| Crystal | E_g (eV) |
|---|---|
| copper aluminium diselenide (CuAlSe2) | 2.67 |
| URuAl | 0 |